Values from experiment

- NaCl (for Cl, 770 to 1020 K): activation energy of diffusion (experimental) 206 kJ/mol